By experiment, one obtains for Ti (polycrystal, α, 298 K) a Young's modulus of 115 GPa.

By experiment, one obtains for Ce (Fm-3m, fcc (A1)) a Young's modulus of 30.01 GPa.

Measurements on WC yield a Young's modulus of 703.4 GPa.

By experiment, one obtains for LiAlSiO4 (β, from measured elastic compliances, 1/s11, in the basal plane) a Young's modulus of 112 GPa.